Experimental results

Ni (at melting point, in vacuum) was studied experimentally, and its mean surface energy equals 1.9 J/m².

CaO (powder, surface enthalpy from heat of dissolution of powder, 296 K) was studied experimentally, and its mean surface energy equals 1.4 J/m².